Laboratory data

| composition | band gap [eV], experimental |
|---|---|
| Sn2SbS2I3 (orthorhombic) | 1.77 |
| Tl2S (hexagonal, approximate) | 1.0 |
| InAs (direct, 300 K) | 0.35 |
| CuInSe2 (film, direct, approximate optical value) | 1.04 |
| In0.27Ga0.73P (direct, at direct-indirect crossover) | 2.2 |
| InAs (0 K) | 0.4 |
| TiO2 (film, anatase) | 3.1 |
| YPO4 | 8.1 |
| MgO (ground-state structure, not zinc-blende; at Γ) | 7.67 |
| PbSe (Fm-3m, rock salt, direct, 300 K) | 0.27 |
| InAs (0 K) | 0.42 |
| Gd3Ga3Al2O12 (Ia-3d) | 5.9 |
| Rb3Sb (film) | 1.0 |
| GaAs (F-43m, zincblende) | 1.39 |
| Ag2CO3 | 2.3 |
| TiO2 (I41/amd, anatase, bulk, typical value) | 3.2 |
| TiO2 (bulk) | 3.2 |
| CoAs2 (monoclinic, thermal gap from Eg/2kT slope, resistivity vs temperature, 450 to 650 K) | 0.35 |
| MgO (bulk) | 7.2 |
| TiO2 (undoped, thermal gap from high-temperature slope of log minimum conductivity vs 1/T, extrapolated to 0 K, minimum electrical conductivity) | 3.16 |
| YVO4 (host lattice of Eu-doped phosphor) | 3.7 |
| SiC (P63mc, 6H, indirect, excitonic gap (exciton binding energy not added), optical absorption, 4.2 K) | 3.02 |
| Hg3Te2I2 (monoclinic) | 2.1 |
| AlP (cubic, 298 K) | 2.4 |